Laboratory data

- W (high-temperature value, from half the Debye temperature up to it, calorimetric): Debye temperature (experimental) 315 K